Measured properties

Experiment gives Pr2(SO4)3(H2O)8 (298 K) a density of 2.82 g/cm³.
Experiments find that Co2O3 (288 to 298 K) has a density of 5.18 g/cm³.
Experiment gives CaCN2 (given as specific gravity) a density of 2.3 g/cm³.
Experiments find that HfSi2 has a density of 8 g/cm³.
Experiment gives AgCl0.391Br0.609 a density of 6.143 g/cm³.
Experiment gives Fe2Ce2S5 (orthorhombic, X-ray density) a density of 5.04 g/cm³.
Experiment gives Fe (Fm-3m, γ, 1273 K) a density of 7.63 g/cm³.
Experiments find that SiC (α, 19-layer) has a density of 3.21 g/cm³.